Task: give the experimental result for CoFe (wairauite).
Answer: magnetic order ferromagnetic

Task: give the experimental result for Ca1.9Sr0.1RuO4 (B-centred magnetic structure of La2NiO4 type).
Answer: magnetic order antiferromagnetic

Task: give the experimental result for NpC (antiferromagnetic between 220 and 320 K).
Answer: magnetic order ferromagnetic

Q: What magnetic order has been measured for Gd2Fe14B?
A: ferrimagnetic.

Task: give the experimental result for Rb0.8Fe1.6Se2 (245 type, ordered Fe vacancies (ThCr2Si2-type fundamental cell)).
Answer: magnetic order antiferromagnetic

Q: What magnetic order has been measured for Ni0.96V0.04 (polycrystal, inhomogeneous ferromagnet)?
A: ferromagnetic.

Q: What magnetic order has been measured for NdAg2In (Fm-3m, L2_1 (Heusler))?
A: antiferromagnetic.

Q: What magnetic order has been measured for Fe44Pd36P20 (amorphous, splat cooled)?
A: ferromagnetic.

Q: What magnetic order has been measured for CeCoGe3?
A: antiferromagnetic.

Task: give the experimental result for GdGa2 (P6/mmm, AlB2 type).
Answer: magnetic order antiferromagnetic

Task: give the experimental result for CoCO3 (weak ferromagnetism).
Answer: magnetic order antiferromagnetic

Task: give the experimental result for Pr0.82Gd0.18B4 (ground state, below a ferromagnetic phase).
Answer: magnetic order antiferromagnetic

Task: give the experimental result for UCu2Ge2 (I4/mmm, ThCr2Si2 type, ferromagnetic between 25 and 100 K).
Answer: magnetic order antiferromagnetic

Task: give the experimental result for Cs2CrBr4.
Answer: magnetic order ferromagnetic

Q: What magnetic order has been measured for DyVO4 (ferromagnetic sheets in ac-plane)?
A: antiferromagnetic.

Q: What magnetic order has been measured for Bi0.9Ba0.1Fe0.9Ti0.1O3 (rhombohedral, sol-gel, 186 nm grains)?
A: antiferromagnetic.

Task: give the experimental result for FeF3 (rhombohedral VF3 type).
Answer: magnetic order antiferromagnetic

Q: What magnetic order has been measured for MnO (fcc cation lattice)?
A: antiferromagnetic.

Q: What magnetic order has been measured for CoO (rock-salt, type II fcc order)?
A: antiferromagnetic.

Task: give the experimental result for CeCrSb3 (Pbcm, CeCrSb3 type, two ferromagnetic ordering transitions).
Answer: magnetic order ferromagnetic

Task: give the experimental result for Sm0.4Lu0.5Y1.2Ca0.9Ge0.9Fe4.1O12 (garnet).
Answer: magnetic order ferrimagnetic

Q: What magnetic order has been measured for NpNiGa5 (canted, G-type component q = (1/2 1/2 1/2) with a ferromagnetic component)?
A: antiferromagnetic.

Q: What magnetic order has been measured for NiF2 (P42/mnm, rutile, canted, with weak ferromagnetism)?
A: antiferromagnetic.

Q: What magnetic order has been measured for Mn3O4 (tetragonal spinel (c/a > 1), Yafet-Kittel canted)?
A: ferrimagnetic.